Measured properties

CuAl2 (intermetallic layer in Al-Cu diffusion couple) | lab-measured | microindentation hardness 413 kgf/mm²
SrF2 (Fm-3m, (111) face, fluorite, bulk value) | lab-measured | microindentation hardness 154 kgf/mm²
NbC (50-100 g load) | lab-measured | microindentation hardness 2400 kgf/mm²
MoB (α, 50 g load) | lab-measured | microindentation hardness 2350 kgf/mm²
Pt (film, electrodeposited from fluoboric acid bath) | lab-measured | microindentation hardness 220 kgf/mm²
B (50 g load) | lab-measured | microindentation hardness 3400 kgf/mm²
TaSi2 (100 g load, 293 K) | lab-measured | microindentation hardness 1200 kgf/mm²
ZnSnP2 (I-42d, chalcopyrite) | lab-measured | microindentation hardness 650 kgf/mm²
NdB6 (cubic) | lab-measured | microindentation hardness 2530 kgf/mm²
Al0.945Mg0.055 (polycrystal, α solid solution, 50 g load) | lab-measured | microindentation hardness 60 kgf/mm²
TiC (fcc, 50 gf load) | lab-measured | microindentation hardness 2850 kgf/mm²
TaC | lab-measured | microindentation hardness 1599 kgf/mm²